Experimental results

In the laboratory, Bi (298 K) shows a heat capacity of 26.14 J/(mol K).
In the laboratory, BaB2O4 (β, 298 K) shows a heat capacity of 109 J/(mol K).
In the laboratory, Na2SO4 (Cmcm, III, 298.15 K) shows a heat capacity of 129.17 J/(mol K).
According to lab measurements, Na (β, 298 K) has a heat capacity of 28.2 J/(mol K).
In the laboratory, Pr6O11 (298 K) shows a heat capacity of 387.8 J/(mol K).
In the laboratory, Zn (273 K) shows a heat capacity of 24.91 J/(mol K).
According to lab measurements, CdSO4(H2O) (monoclinic) has a heat capacity of 134.6 J/(mol K).
According to lab measurements, HgO (red, 296 K) has a heat capacity of 45.4 J/(mol K).